Values from experiment

composition & method & core-level binding energy [eV] \\
\hline
Cu (2p3/2, sputter cleaned, for Cu) & experiment & 932.5 \\
TiO2 (film, 2p1/2, coating on wood, for Ti) & experiment & 464.8 \\
Na3PdF6 (1s, second of two components, for F) & experiment & 687.3 \\
LaOCl (3d3/2 main line, relative to vacuum, for La) & experiment & 859.1 \\
Dy (5s, multiplet split, for Dy) & experiment & 49.9 \\
CaO (1s, approximate, C 1s = 284.6 eV reference, for O) & experiment & 529.8 \\
Nb (4p, for Nb) & experiment & 34 \\
C (graphite, C 1s, calibration reference value, for C) & experiment & 284.3 \\
Pb0.85Sn0.15Ti0.95Mn0.05O3 (ceramic, perovskite, 3d5/2, nominal composition, for Sn) & experiment & 486.2 \\
ZrO2 (film, O 1s, sol-gel film, referenced to C 1s at 285 eV, for O) & experiment & 530 \\
Pa (5d5/2, for Pa) & experiment & 94 \\
KOsO3N (2p3/2, charging-corrected, relative to vacuum, for K) & experiment & 297.7 \\
Sb (M3 (3p3/2), for Sb) & experiment & 766 \\
NiO (film, 1s, Ni2+ (NiO) component, Li-doped film, for O) & experiment & 529.3 \\
Ba (5p, for Ba) & experiment & 15 \\
Cu2O (film, cuprite, 2p1/2, in TiO2/Cu2O composite film on wood, for Cu) & experiment & 952.6 \\
CuSO4 (2p3/2, for Cu) & experiment & 934.9 \\
Bi2O3 (powder, O 1s, lattice oxygen, for O) & experiment & 529.5 \\
As2O3 (3d, for As) & experiment & 45 \\
Gd(IO3)3 (3d3/2, relative to vacuum level, for Gd) & experiment & 1229 \\
TaFeTe4 (C2/m, α, Fe 2p3/2, Fe(II) peak, C 1s reference, surface partly oxidised, for Fe) & experiment & 709.4 \\
TiO2 (film, 2p3/2, coating on wood, for Ti) & experiment & 459 \\
PrOCl (O 1s main peak, before sputtering, C 1s at 284.6 eV, for O) & experiment & 529.3 \\
Cs2SO4 (3d5/2, for Cs) & experiment & 723.9 \\
KHCO3 (C 1s of carbonate, C 1s reference 285 eV, for C) & experiment & 290 \\
Li1.2Mn0.54Ni0.13Co0.13O2 (layered, 2p3/2, Ni2+, for Ni) & experiment & 854.3 \\
PdO (film, 3d5/2, component in Pd-doped SnO2 film heat-treated at 120 C, for Pd) & experiment & 336 \\
Ti4AlN3 (for Al) & experiment & 72 \\
Ca (3p3/2, relative to Fermi level, for Ca) & experiment & 25.4 \\
Bi2S3 (4f7/2, for Bi) & experiment & 159.1 \\
KCa2Nb3O10 (powder, 3d5/2, C 1s reference at 285 eV, for Nb) & experiment & 206.8 \\
Al (2p, for Al) & experiment & 72.65 \\